Measured properties

According to lab measurements, CaLaBa(Cu0.97Fe0.03)3O7 (P4/mmm, polycrystal, tetragonal, species A, Cu(1) square planar chain site, aged 12 years, for Fe, 298 K) has a quadrupole splitting of 1.69 mm/s.
According to lab measurements, Ca2Al2.2Fe0.8Si3O12(OH) (epidote, octahedral Fe3+, area fraction 0.92, for Fe, 298 K) has a quadrupole splitting of 2.06 mm/s.
In the laboratory, FeOOH (akaganéite (β), for Fe, 298 K) shows a quadrupole splitting of 0.5 mm/s.
In the laboratory, Fe3(PO4)2(OH)2(H2O)6 (ferrostrunzite, Fe3+, Fe(2) site, for Fe, 50 K) shows a quadrupole splitting of 0.64 mm/s.
According to lab measurements, KFe3(SO4)2(OH)6 (jarosite, octahedral Fe3+, for Fe, 298 K) has a quadrupole splitting of 1.15 mm/s.
According to lab measurements, YSr2Cu2.9Fe0.1O7 (doublet I, square-planar Cu(1) site; oxygen content nominal, for Fe, 298 K) has a quadrupole splitting of 1.75 mm/s.
According to lab measurements, Li2FeS2 (iron site 1, 77% intensity, for Fe) has a quadrupole splitting of 0.9 mm/s.
In the laboratory, FeS2 (pyrite, for Fe, 295 K) shows a quadrupole splitting of 0.61 mm/s.
In the laboratory, Mg0.91Fe0.09SiO3 (perovskite, Fe2+ at 8-12 coordinated site, for Fe, 298 K) shows a quadrupole splitting of 1.77 mm/s.
According to lab measurements, Ba1.16Fe2.32Ti5.68O16 (I4/m, ceramic, hollandite, Fe3+ doublet 2 (37%), unirradiated, for Fe, 300 K) has a quadrupole splitting of 0.56 mm/s.
According to lab measurements, KNpO2CO3 (for Np, 4.2 K) has a quadrupole splitting of 3.1 mm/s.
In the laboratory, Fe3(PO4)2(H2O)8 (Fe site 2, for Fe, 295 K) shows a quadrupole splitting of 2.98 mm/s.
According to lab measurements, RbFeF4 (powder, α, magnetically ordered state, from Zeeman lines, for Fe, 80 K) has a quadrupole splitting of 1.71 mm/s.
According to lab measurements, Fe3Zn10 (I-43m, Γ, site A, approximate, for Fe, 298 K) has a quadrupole splitting of 0.16 mm/s.
In the laboratory, FeCl2(H2O)4 (for Fe, 300 K) shows a quadrupole splitting of 2.93 mm/s.
According to lab measurements, FeZn10 (P63mc, delta, site A, nominal composition, for Fe, 300 K) has a quadrupole splitting of 0.508 mm/s.